Values from experiment

Researchers measured KCl (at 10 kHz, 298 K) and found that its static permittivity is 5.03.
When Ta2O5 (amorphous, film, anodic oxide capacitor dielectric, 293 K) is measured, the static permittivity is 27.
Researchers measured BaTi0.95Ni0.05O3 (ceramic, oxygen deficient, microwave frequency) and found that its static permittivity is 56.
Researchers measured Sr2Nb2O7 (eps33, at 1 kHz, along c, 298 K) and found that its static permittivity is 43.
Researchers measured EuTiTaO6 (ceramic, aeschynite, microwave frequency, approximate) and found that its static permittivity is 41.3.
Researchers measured Ba0.25Sr0.75Nb2O6 (P4bm, 298 K) and found that its static permittivity is 3400.
When H2 (solid, normal hydrogen, 13.947 K) is measured, the static permittivity is 1.287.
When LiH3(SeO3)2 (monoclinic, along c, 298 K) is measured, the static permittivity is 30.
Researchers measured Al2O3 (ceramic, 99.5% Al2O3, dense, at 1000 MHz, 298 K) and found that its static permittivity is 9.3.
Researchers measured CdS (P63mc, wurtzite, 300 K) and found that its static permittivity is 10.
When (Pb0.35Ca0.65)(Ca0.33Nb0.67)O3 (ceramic, perovskite, microwave frequency, over 94% dense) is measured, the static permittivity is 51.45.
Researchers measured HIO3 (component eps33, at 1 kHz, along c, 298 K) and found that its static permittivity is 8.1.
When La5CrTi3O15 (ceramic, at 4.88 GHz) is measured, the static permittivity is 33.2.
When Ba4SrNb4O15 (ceramic, at 4.7 GHz) is measured, the static permittivity is 48.
Researchers measured Ba3.75Nd9.5Ti18O54 (ceramic, at microwave frequencies) and found that its static permittivity is 79.
Researchers measured SrSO4 (celestine, along c) and found that its static permittivity is 8.7.
When Ba3MgTa1.8W0.1Ti0.1O9 (ceramic, microwave frequency) is measured, the static permittivity is 22.
When Ba0.4Sr0.6TiO3 (ceramic, microwave frequency) is measured, the static permittivity is 672.
When NH4H2AsO4 (tetragonal, paraelectric, constant stress (free), along c) is measured, the static permittivity is 14.
When ZnO (P63mc, wurtzite, along c, 298 K) is measured, the static permittivity is 8.5.
When CaF2 (long-wave electrical value) is measured, the static permittivity is 6.82.
When CaCO3 (calcite, mineral, radio to microwave frequency) is measured, the static permittivity is 8.
When PbZr0.53Ti0.47O3 (ceramic, at 1 kHz, 97% dense, 298 K) is measured, the static permittivity is 820.
When PbTe (Fm-3m, rock salt, 300 K) is measured, the static permittivity is 500.
When CaF2 (Fm-3m, fluorite, at 640 kHz) is measured, the static permittivity is 6.7.
Researchers measured LiTaO3 (low frequency, along c) and found that its static permittivity is 45.
Researchers measured Mg4Nb2O9 (corundum structure, microwave range) and found that its static permittivity is 11.
Researchers measured Zn1.6Ti0.1Zr0.5Fe0.8O4 (β) and found that its static permittivity is 35.
Researchers measured Ba3NiTa2O9 (ceramic, perovskite, microwave frequency) and found that its static permittivity is 23.
Researchers measured Bi12MnO20 (ceramic, microwave frequency, oxygen deficient) and found that its static permittivity is 39.4.
When Ba6Ti14Nb2O39 (ceramic, at 4 GHz) is measured, the static permittivity is 50.
Researchers measured (Bi1.5Zn0.5)(Zn0.5Nb1.5)O7 (Fd-3m, film, cubic pyrochlore, sol-gel film fired at 600 °C) and found that its static permittivity is 105.